Table 9. Band gap of some solids
Material	$E_g$ (eV)
CZTSe (Cu₂ZnSnSe₄)	1.0
zinc orthosilicate (Zn₂SiO₄)	5.4